formula	melting point (experimental) [°C]
Cs3ErI6	717
CsRh(SO4)2(H2O)12 (orange crystals)	111
BaB6 (cubic)	2070
ScB12 (tetragonal)	2040
Au10Sn (β, incongruent)	532
H3AsO4(H2O)0.5	35.5
AsF3	-6
U2AlCo2 (U3Si2 type, incongruent, ternary peritectic formation temperature)	910
HClO4(H2O)3 (α)	-37
SeBr2O	41.6
Ga2Cl4 (Pnma)	170.4
CdCl2(NH4Cl) (orthorhombic)	289